Values from experiment

[measured] CeCu2Ge2 (I4/mmm, ThCr2Si2 type, for Ce): ordered moment = 0.74 μB
[measured] Ba5Co5ClO13 (10H, outer octahedral Co3+ site, for Co): ordered moment = 0.61 μB
[measured] ErSb (Fm-3m, for Er): ordered moment = 7 μB
[measured] YBa2Cu3O6 (Cu2 plane site, low temperature, isotropic form factor assumed, for Cu, along [100]): ordered moment = 0.64 μB